Laboratory data

- Co3Rb2(P2O7)2: monoclinic angle β (measured) 92 °
- LiFe0.90Mn0.10SO4F (monoclinic): monoclinic angle β (measured) 119.79 °
- NbI5 (monoclinic): monoclinic angle β (measured) 109.1 °
- Na3CaPSiO7 (clinophosinaite, natural, Koashva specimen): monoclinic angle β (measured) 92 °
- Pb2SO5 (lanarkite): monoclinic angle β (measured) 116.2 °
- As2Te3 (mC20): monoclinic angle β (measured) 95 °
- BaFe2Al2(PO4)3(OH)3 (kulanite): monoclinic angle β (measured) 100.48 °
- Nb2PdSe6: monoclinic angle β (measured) 113.42 °
- Na3Zr2Si2PO12 (powder, monoclinic NASICON): monoclinic angle β (measured) 123.71 °
- Ag3AsS3 (xanthokon): monoclinic angle β (measured) 110 °
- NbTe2 (β, monoclinic): monoclinic angle β (measured) 134.59 °
- KNb6Cl12O2 (powder): monoclinic angle β (measured) 101.32 °
- HgSb4S8 (livingstonite): monoclinic angle β (measured) 104.2 °
- SbOPO4: monoclinic angle β (measured) 115.9 °
- PbSO3 (scotlandite, monoclinic): monoclinic angle β (measured) 106.24 °
- Nd3Fe20.8Co6V2.2 (Nd3(Fe,Ti)29 type): monoclinic angle β (measured) 96.607 °
- Ca3SiO5 (M Ib (monoclinic), stabilised with 0.9% Al2O3, 0.5% Fe2O3, 0.6% MgO; orthohexagonal pseudo-cell): monoclinic angle β (measured) 90.03 °
- Li2SnO3 (β): monoclinic angle β (measured) 100.35 °
- Mg3Ca3(PO4)4 (stanfieldite): monoclinic angle β (measured) 99.6 °
- CaNb2O(P2O7)(P4O13): monoclinic angle β (measured) 96.09 °
- KClO3 (77 K): monoclinic angle β (measured) 110.21 °
- Ba2LaIrO6: monoclinic angle β (measured) 90.29 °
- Zn5(CO3)2(OH)6 (hydrozincite): monoclinic angle β (measured) 95.51 °
- Co(NH3)6Cl3: monoclinic angle β (measured) 112.96 °